Q: What activation energy of diffusion has been measured for Tl2Ba2Ca2Cu3O10 (oxygen in-diffusion, nominal oxygen content, for O)?
A: 1.6 eV.

Task: give the experimental result for Si (low doping concentration, for B).
Answer: activation energy of diffusion 3.5 eV

Q: What activation energy of diffusion has been measured for CsCl (for Cs, 553 to 733 K)?
A: 1.5 eV.

Task: give the experimental result for GaAs (self-diffusion, for As).
Answer: activation energy of diffusion 3 eV

Task: give the experimental result for Si (neutral-vacancy component of diffusivity, for Bi).
Answer: activation energy of diffusion 3.9 eV

Task: give the experimental result for Al (for Al).
Answer: activation energy of diffusion 1.2 eV

Task: give the experimental result for GaAs (interstitial, for Li).
Answer: activation energy of diffusion 1 eV

Q: What activation energy of diffusion has been measured for Si (implanted layer, dose 1e13 per cm2, for In)?
A: 4.2 eV.